Na2Fe5Si8O22(OH)2 (C2/m, riebeckite) was studied experimentally, and its density equals 3.4 g/cm³.

As measured, YAlO3 (perovskite, Ce-doped) is found to have a density of 5.4 g/cm³.

PbFe3(AsO4)(SO4)(OH)6 (R-3m, beudantite, measured specific gravity) was studied experimentally, and its density equals 4.5 g/cm³.

CsZnTmSe3 (orthorhombic, calculated from X-ray cell, 153 K) was studied experimentally, and its density equals 5.7 g/cm³.

CaB3O3(OH)5(H2O)4 (P21/c, inyoite, X-ray density) was studied experimentally, and its density equals 1.9 g/cm³.

BaO2(H2O2)2 (α) was studied experimentally, and its density equals 3.6 g/cm³.

Ar (solid, 83 K) was studied experimentally, and its density equals 1.6 g/cm³.

SiO2 (high quartz (β), high-temperature phase) was studied experimentally, and its density equals 2.5 g/cm³.